Values from experiment

| compound | unit cell, experimental |
|---|---|
| Zn2Ge3O8 (cubic mixed spinel) | a = 8.213 Å |
| Yb3Ga5O12 (Ia-3d, garnet) | a = 12.204 Å |